Experimental results

formula & method & core-level binding energy [eV] \\
\hline
SnO (film, tetragonal, 1s, for O) & experiment & 530.98 \\
In2O3 (3d5/2, for In) & experiment & 444.3 \\
Fe2O3 (film, Fe 2p, component in passive film, for Fe) & experiment & 710.9 \\
ZnSO4 (S 2p3/2, for S) & experiment & 169.5 \\
Zr2Co (3d5/2, relative to Fermi level, for Zr) & experiment & 179 \\
Au (4f7/2, bulk component, for Au) & experiment & 84 \\
Cu3BiS3 (2s, before surface cleaning, for S) & experiment & 225.71 \\
Sn (4s, for Sn) & experiment & 136.9 \\
H2SeO4 (3d5/2, for Se) & experiment & 61.2 \\
Ag (4p3/2, for Ag) & experiment & 57.5 \\
Li3NiMnCoO6 (layered, 2p3/2, Mn3+, for Mn) & experiment & 641 \\
SrTiO3 (2p3/2, for Ti) & experiment & 458 \\
WO3 (amorphous, film, 4f5/2, W6+ state, CVD film deposited at 400 C, for W) & experiment & 38.15 \\
CuCl2 (2p3/2, for Cu) & experiment & 935.2 \\
Li2Si2O5 (polycrystal, O 1s, bridging oxygen, glass ceramic crystallized at 1 atm, for O) & experiment & 532.2 \\
CuSbS2 (chalcostibite, 3d5/2, sample without thermal treatment, after surface cleaning, for Sb) & experiment & 529.11 \\
In2S3 (film, β, 3d5/2, for In) & experiment & 444.9 \\
CoOOH (Co 2p3/2, for Co) & experiment & 779.9 \\
Ag (3d5/2, for Ag) & experiment & 368 \\
SrCO3 (film, 3d5/2, for Sr) & experiment & 133.8 \\
I (M3 (3p3/2), for I) & experiment & 875 \\
MoO3 (film, hexagonal h-MoO3, O 1s, C 1s reference at 284.6 eV, for O) & experiment & 530.31 \\
Mo (Mo 3d, component peak on worn CrMoN film surface, for Mo) & experiment & 228 \\
SrMn0.98Ni0.02O3 (P63/mmc, powder, hexagonal, 2p3/2, Ni3+ component, for Ni) & experiment & 855.7 \\
FeSO4 (S 2p, species identified in polymer transfer film, for S) & experiment & 168.8 \\
K2PtBr6 (Pt 4f7/2, for Pt) & experiment & 74.8 \\
Mg2Cu (2p, for Mg) & experiment & 49.5 \\
NiO (film, 1s, thin oxide on Ni, relative to Ni Fermi level, for O) & experiment & 529.7 \\
Ho (4s, for Ho) & experiment & 436 \\
ScH1.85 (3p, for Sc) & experiment & 29.5 \\
La (4d, for La) & experiment & 104 \\
U3O8 (4f5/2, U6+ component from peak fit, for U) & experiment & 394.1 \\